Reported measurements

As measured, V3Ga (Pm-3n, A15) is found to have a superconducting temperature of 15 K.
As measured, Mo6PbS8 (Chevrel) is found to have a superconducting temperature of 15 K.
CoU6 (tetragonal) was studied experimentally, and its superconducting temperature equals 2.3 K.
HgBa2Ca2Cu3O8 (P4/mmm, tetragonal, oxygen content 8+delta) was studied experimentally, and its superconducting temperature equals 133 K.